Experiments find that FeF2 (P42/mnm, rutile, Eu, LO) has a highest zone-centre phonon of 530 cm⁻¹.

Experiment gives Na0.85K0.15TaO3 (LO4 mode, 10 K) a highest zone-centre phonon of 864 cm⁻¹.

Experiment gives CdIn2S4 (spinel, A1g, 300 K) a highest zone-centre phonon of 366 cm⁻¹.

Experiments find that ZrS3 (Ag mode, 298 K) has a highest zone-centre phonon of 527 cm⁻¹.

Experiments find that BiVO4 (powder, symmetric V-O stretching, Raman-active modes only) has a highest zone-centre phonon of 820 cm⁻¹.

Experiment gives As (A1g mode, crystalline As) a highest zone-centre phonon of 257 cm⁻¹.

Experiment gives LaB6 (Pm-3m, A1g mode) a highest zone-centre phonon of 1242 cm⁻¹.

Experiments find that CdS (P63mc, wurtzite, E1(LO) and A1(LO), bulk) has a highest zone-centre phonon of 305 cm⁻¹.

Experiments find that KZnF3 (Pm-3m, cubic perovskite, highest of three infrared-active f1u modes) has a highest zone-centre phonon of 440 cm⁻¹.

Experiments find that K2PtBr4 has a highest zone-centre phonon of 232 cm⁻¹.

Experiments find that GaS (P63/mmc, β, A1g, highest Raman-active mode, 298 K) has a highest zone-centre phonon of 360.6 cm⁻¹.

Experiments find that ZnF2 (P42/mnm, rutile, B2g mode) has a highest zone-centre phonon of 522 cm⁻¹.